| compound | static permittivity, experimental |
|---|---|
| PbMg0.193Nb0.387Ti0.42O3 (tetragonal, single-domain, constant stress, along c, 298 K) | 660 |
| GaAs (300 K) | 13.05 |
| KH2PO4 (along a) | 43.7 |
| MgS (Fm-3m, rock salt) | 11 |
| Al2O3 (ceramic, alumina) | 9.7 |
| PbNb2O6 (constant stress, along poling, along c) | 225 |
| H2O (ice, at 320 Hz; strongly frequency dependent) | 86 |
| C60 (pristine) | 4.4 |
| GaAs (ZnS structure, 4 K) | 12.9 |
| CdS (hexagonal 6mm, constant stress, in the basal plane, 298 K) | 9.35 |
| BaTiO3 (tetragonal 4mm, in the basal plane, 303 K) | 4300 |
| CaZr0.985Ti0.015O3 (ceramic, at 4 GHz, 96.8% dense) | 29 |